Laboratory data

According to lab measurements, V7O13 (P-1, Magnéli phase, triclinic, V6-V8 sites, in chain, metallic phase, for V-V, 298 K) has a bond length of 2.83 Å.
According to lab measurements, KCr(SO4)2(H2O)12 (alum, water H2O(2), first H, for O-H) has a bond length of 1.03 Å.
In the laboratory, ScS (Fm-3m, rocksalt, vacancies at Sc and S sites, for Sc-S) shows a bond length of 2.6 Å.
According to lab measurements, NbS2Cl2 (C2/m, NbS2Cl2 type, monoclinic, for Nb-S) has a bond length of 2.51 Å.
According to lab measurements, K (Im-3m, bcc, for K-K) has a bond length of 4.51 Å.
In the laboratory, K2Cr2O7 (average bridging Cr-O bond, longer than non-bridging, for Cr-O) shows a bond length of 1.79 Å.
In the laboratory, Mg2Si (Fm-3m, anti-fluorite, for Mg-Si) shows a bond length of 2.74 Å.
According to lab measurements, K2IrF6 (for Ir-F) has a bond length of 1.928 Å.